Values from experiment

According to lab measurements, CeO2 (Fm-3m, cerianite, 298.15 K) has a formation enthalpy of -1090 kJ/mol.